Measured properties

| compound | thermal conductivity [W/(m K)], lab-measured |
|---|---|
| Pr | 11.7 |
| Mg2Al4Si5O18 (ceramic, cordierite, bulk density 2.3 g/cm3, 0-1% water absorption, 1073 K) | 2.3 |
| Al (Fm-3m, fcc, 99.5% commercial purity, 298 K) | 222 |
| C (monolayer, graphene) | 3000 |